When Mg3Al2(SiO4)3 (at 589 nm, pyrope) is measured, the refractive index is 1.702.

Researchers measured Mn2SiO4 (at 589 nm, tephroite, least principal value) and found that its refractive index is 1.772.

When Tl2Co(SO4)2(H2O)6 (at 589 nm, middle principal value) is measured, the refractive index is 1.6176.

When BeAl2O4 (at 589 nm, chrysoberyl, natural mineral, indices variable, greatest principal value) is measured, the refractive index is 1.756.

When ZrSiO4 (at 589 nm, zircon, in the basal plane) is measured, the refractive index is 1.93.

Researchers measured Ca12Al14O33 (I-43d, at 589 nm, mayenite) and found that its refractive index is 1.643.

When KCl (infrared) is measured, the refractive index is 1.47.

When KAlSi3O8 (at 589 nm, monoclinic K-feldspar, middle principal value) is measured, the refractive index is 1.521.

Researchers measured SiO2 (amorphous, film, anodic oxide on Si) and found that its refractive index is 1.46.

Researchers measured Nd2(SO4)3(H2O)5 (C2/c, at 589.3 nm, monoclinic C2/c, middle principal value) and found that its refractive index is 1.6.

When Pt (at 729 nm) is measured, the refractive index is 2.63.

When Ge2Sb2Te5 (amorphous, film, at 650 nm) is measured, the refractive index is 4.5.

Researchers measured SrTiO3 and found that its refractive index is 2.4.

Researchers measured SrB8O11(OH)4 (P21, at 589 nm, strontioborite, middle principal value) and found that its refractive index is 1.51.

Researchers measured ZrO2 (P21/c, at 589 nm, baddeleyite) and found that its refractive index is 2.19.

Researchers measured K2Si2O5 (at 589 nm, middle principal value) and found that its refractive index is 1.509.

Researchers measured Pb2SO4F2 (C2/c, at 589 nm, grandreefite, middle principal value) and found that its refractive index is 1.873.

When NaBi(MoO4)2 (at 706.5 nm, scheelite type, in the basal plane) is measured, the refractive index is 2.29.

When HIO3 (at 633 nm, α, greatest principal value) is measured, the refractive index is 1.984.

When CaSO4(H2O)2 (at 589 nm, gypsum) is measured, the refractive index is 1.52.

Researchers measured PbCrO4 (P21/c, at 671 nm, crocoite, Li light, least principal value) and found that its refractive index is 2.29.

Researchers measured In2O3 and found that its refractive index is 1.9.

When Mn(OH)2 (at 589 nm, pyrochroite, along c, 298 K) is measured, the refractive index is 1.681.

When Ca(PO3)2 (at 589 nm, β, middle principal value) is measured, the refractive index is 1.587.